Reported measurements

[experimental] LuN (Fm-3m, NaCl type): unit cell = a = 4.75 Å
[experimental] PuAs (Fm-3m, NaCl type): unit cell = a = 5.86 Å
[experimental] Bi1.72Fe1.07Nb1.13O7 (Fd-3m, pyrochlore, 298 K): unit cell = a = 10.51 Å
[experimental] GaOOH (diaspore type): unit cell = a = 4.53 Å, b = 9.76 Å, c = 2.97 Å
[experimental] BeO (P63mc, wurtzite, 2273 K): unit cell = a = 2.76 Å, c = 4.47 Å
[experimental] Ca2.7Na0.3Al5.9Si18.2O48(H2O)16.3 (epistilbite, natural mineral, Kumoni): unit cell = a = 9.1 Å, b = 17.77 Å, c = 10.24 Å
[experimental] CeCO3F (P-62c, bastnäsite, natural mineral, mixed rare earths): unit cell = a = 7.13 Å
[experimental] MgZn2 (P63/mmc, C14): unit cell = a = 5.17 Å, c = 8.51 Å
[experimental] SrSn2Se4 (orthorhombic): unit cell = a = 21.89 Å, b = 21.89 Å, c = 13.55 Å
[experimental] Tl3Ir(NO2)6: unit cell = a = 10.73 Å
[experimental] Sr4Fe6O13: unit cell = a = 11.1 Å, b = 18.92 Å, c = 5.57 Å
[experimental] CsCl (CsCl type): unit cell = a = 4.11 Å
[experimental] NbI4 (α): unit cell = a = 7.67 Å, b = 13.28 Å, c = 13.93 Å
[experimental] Co0.2Mn0.8P (MnP type): unit cell = a = 5.24 Å, b = 3.16 Å, c = 5.88 Å
[experimental] CdGa3NdSe7 (tetragonal): unit cell = a = 9.64 Å, c = 6.25 Å
[experimental] Se (monoclinic): unit cell = a = 9.05 Å
[experimental] In2S3 (Fd-3m, β, cubic spinel): unit cell = a = 10.76 Å
[experimental] NaCs2Co(NO2)6 (J2_1 or related cubic structure): unit cell = a = 10.72 Å
[experimental] Hf2Fe (Fd-3m): unit cell = a = 12.07 Å
[experimental] LiNpF5 (I41/a): unit cell = a = 14.75 Å
[experimental] Al6(AsO4)3(OH)9(H2O)13 (penberthycroftite): unit cell = a = 7.75 Å, b = 24.68 Å, c = 15.68 Å
[experimental] SbSeI (orthorhombic, paraelectric): unit cell = a = 8.69 Å, b = 10.39 Å, c = 4.15 Å
[experimental] Ge2Sb2Te5 (P-3m1, hexagonal): unit cell = a = 4.22 Å, c = 17.24 Å
[experimental] MgZn2 (β′1, hexagonal, coherent rod precipitate in Mg-Zn alloy): unit cell = a = 5.2 Å, c = 8.5 Å